Experimental results

formula & method & density [kg/m³] \\
\hline
Ce (298 K) & experiment & 6711 \\
Ca4Al2O7(H2O)19 (α2 polytype) & experiment & 1802 \\
KHSO4 (orthorhombic, 298 K) & experiment & 2322 \\
Cr (at STP) & experiment & 7150 \\
Ba2NaNb5O15 (orthorhombic 2mm) & experiment & 5300 \\
Pb (500 K) & experiment & 11130 \\
Na2SO4(H2O)10 (298 K) & experiment & 1464 \\
NH4VO3 (293 K) & experiment & 2330 \\